For InMg3, the band gap is zero.

Consider InF3, which has a band gap of approximately 8.2 eV.

E_g(InSbSe3) = 1.1 eV.

The accepted value for the band gap of AgInO2 is 1.92 eV.